Measured properties

Task: give the experimental result for TlBa2CaCu2O7.
Answer: unit cell a = 3.83 Å, c = 12.68 Å

Q: What unit cell has been measured for KCd13 (powder)?
A: a = 13.803 Å.